Experimental results

ZrB12 (load 1 N, 298 K) | measured | microindentation hardness 25.3 GPa
CuTlSe2 | measured | microindentation hardness 0.9 GPa